Experimental results

compound	unit cell (experimental)
K2NaScF6 (cubic, perovskite-related)	a = 8.482 Å